Experimental results

According to lab measurements, SnO2 (10 kHz to 10 GHz, along c, 298 K) has a static permittivity of 9.
According to lab measurements, GdBa2SbO6 (Fm-3m, at 1 MHz) has a static permittivity of 16.1.
In the laboratory, ZrO2 (film, grown by metal-organic decomposition or vacuum evaporation, 298 K) shows a static permittivity of 25.
In the laboratory, BaTiO3 (4mm, constant stress, along a) shows a static permittivity of 2920.
According to lab measurements, CdS (hexagonal, along c) has a static permittivity of 10.4.
According to lab measurements, Al2O3 (film, approximate, gate dielectric film) has a static permittivity of 10.
In the laboratory, Pb0.76Ca0.24Ti0.96Co0.02W0.02O3 (ceramic) shows a static permittivity of 200.
According to lab measurements, La2O3 (average value for high-k gate dielectric) has a static permittivity of 27.